Values from experiment

compound, source, Néel temperature [K]
Cr0.983Fe0.017, measured, 288
Tb0.78Tm0.22, measured, 205
Fe0.69Mn0.31 (cubic), measured, 435
"LaSr2Mn2O7 (A-type antiferromagnetic phase, competing with charge/orbital-ordered phase)", measured, 170
"HoNi2B2C (I4/mmm, LuNi2B2C type, approximate)", measured, 6
"Sm0.1Ca0.6Sr0.3MnO3 (C-type AFM, major phase (about 95% of volume), first-order, with Pnma to P21/m transition)", measured, 150
MnS (fcc Mn sublattice), measured, 165
Tb0.85Y0.15 (extrapolated to 1 bar from high-pressure data), measured, 207
"RuSr2GdCu2O8 (Ru-1212, Ru order, approximate, weak ferromagnetic component)", measured, 132
HoRu2Ge2, measured, 20
"CuFeO2 (R-3m, delafossite, upper of two successive transitions, paramagnetic to antiferromagnetic I)", measured, 16
"LuFeO3 (Pnma, distorted perovskite, canted antiferromagnet with weak ferromagnetism)", measured, 625
"VSe (P63/mmc, NiAs type)", measured, 163
Cs2CuCl4 (cycloidal order), measured, 0.6
"Ca2MnO4 (I4/mmm, tetragonal)", measured, 114
YFeO3, measured, 645
CuCl2(H2O)2 (weak field parallel to a axis), measured, 4.293
Sr2CuO2Cl2, measured, 256
YCrO3 (Pnma), measured, 140
Nd (listed as magnetic ordering temperature), measured, 19
"Nd (double hexagonal, ordering of hexagonal sites; cubic sites order at lower temperature)", measured, 19
NiCr2O4 (tetragonal spinel), measured, 65
Nd0.4Y0.6MnO3 (polycrystal), measured, 50
Cr0.34Pd0.66 (approximate), measured, 65